Measured properties

- Pr0.5Dy0.5Ni2B2C: Curie-Weiss temperature (measured) 0.5 K
- UCu2Si2 (I4/mmm, ThCr2Si2 type): Curie-Weiss temperature (measured) 103 K
- NiF2: Curie-Weiss temperature (measured) -116 K
- MnF3: Curie-Weiss temperature (measured) 8 K
- V2O3 (powder, metallic state, below 400 K): Curie-Weiss temperature (measured) -600 K
- NiCl2(H2O)6 (Curie-Weiss fit 13.8-20.4 K, along c_perp (in ac plane, perpendicular to a||)): Curie-Weiss temperature (measured) -8.1 K
- YbP: Curie-Weiss temperature (measured) -55 K
- DyNi2B2C (in the basal plane): Curie-Weiss temperature (measured) 16 K
- Tb2Ti2O7 (pyrochlore): Curie-Weiss temperature (measured) -14 K
- Co2TiO4 (spinel): Curie-Weiss temperature (measured) -80 K
- CoSO4: Curie-Weiss temperature (measured) -45 K
- UAlRu (P-62m, modified Curie-Weiss fit above 100 K): Curie-Weiss temperature (measured) -95 K
- EuFe4As12 (Im-3, filled skutterudite): Curie-Weiss temperature (measured) 46 K
- Nd3Ga5SiO14 (P321, langasite): Curie-Weiss temperature (measured) -52 K
- Na2Fe5Si8O22(OH)2 (crocidolite): Curie-Weiss temperature (measured) 27 K
- Tb (α, polycrystal or average): Curie-Weiss temperature (measured) 224 K